As measured, Cr2AlC (211 MAX phase, calorimetric) is found to have a Debye temperature of 673 K. SnO (crystalline, from Mössbauer recoil-free fraction) was studied experimentally, and its Debye temperature equals 203 K. Cd (low-temperature limit, calorimetric) was studied experimentally, and its Debye temperature equals 209 K.